Reported measurements

- Si (p-type, compensated, total dopant density 1e16 cm-3, read from chart, 400 K): hole mobility (experimental) 220 cm²/(V s)